## Rb11.1Si136 (Fd-3m, powder, clathrate-II)
Measured results
unit cell: a = 14.714 Å

## MnS (F-43m, β, zinc blende, 298 K)
Measured results
unit cell: a = 5.601 Å

## Ag3Sn (orthorhombic)
Measured results
unit cell: a = 5.968 Å

## Ni49.9Mn28.6Ga21.5 (polycrystal, 7M martensite, as-prepared microwire, 263 K)
Measured results
unit cell: a = 4.25 Å, b = 5.53 Å

## Sm3Si1.25Se7 (hexagonal)
Measured results
unit cell: a = 10.417 Å, c = 5.983 Å

## BaCu (P63/mmc)
Measured results
unit cell: a = 4.499 Å, c = 16.25 Å

## Cu2HgSnS4 (tetragonal)
Measured results
unit cell: a = 5.58 Å

## NaAl3(PO4)2(OH)4 (brazilianite, monoclinic)
Measured results
unit cell: b = 10.154 Å

## Hg4GeS6 (low-temperature monoclinic)
Measured results
unit cell: b = 7.171 Å

## Ca2La8(SiO4)6O2 (P63/m, apatite, 1% Nd substituted for La)
Measured results
unit cell: a = 9.651 Å, c = 7.151 Å

## KAl(MoO4)2 (P-3m1)
Measured results
unit cell: a = 5.545 Å, c = 7.07 Å

## K6Mo5O10(O2)8(H2O)5 (P21/n setting, 173 K)
Measured results
unit cell: a = 15.32 Å, b = 12.722 Å, c = 13.956 Å

## Ni0.64Ga0.36 (I4/mmm, δ, In type, face-centred tetragonal cell)
Measured results
unit cell: a = 3.76 Å, c = 3.39 Å

## AgI (Im-3m, α)
Measured results
unit cell: a = 5.04 Å

## KInP2S7
Measured results
unit cell: a = 8.751 Å, b = 9.969 Å, c = 6.315 Å

## RhSe2 (Pa-3, powder, pyrite, 66.7 at.% Se)
Measured results
unit cell: a = 6.002 Å

## Mg2Si (Fm-3m, anti-fluorite, 298 K)
Measured results
unit cell: a = 6.35 Å

## RbClO4 (orthorhombic)
Measured results
unit cell: a = 9.289 Å, b = 5.822 Å, c = 7.545 Å

## SrMn0.98Fe0.02O3 (P63/mmc, powder, hexagonal)
Measured results
unit cell: c = 9.099 Å

## MoO2
Measured results
unit cell: a = 5.61 Å, b = 4.84 Å, c = 5.53 Å

## Co3(AsO4)2(H2O)8 (erythrite)
Measured results
unit cell: a = 10.118 Å, b = 13.433 Å, c = 4.762 Å

## LiSb0.5Rh1.5O4 (Fd-3m, spinel)
Measured results
unit cell: a = 8.54 Å

## FeCl2(H2O)2 (MnCl2·2H2O type, 298 K)
Measured results
unit cell: a = 7.355 Å, b = 8.548 Å, c = 3.637 Å

## CaZrO3 (ceramic, orthorhombic)
Measured results
unit cell: a = 5.588 Å, b = 5.761 Å, c = 8.013 Å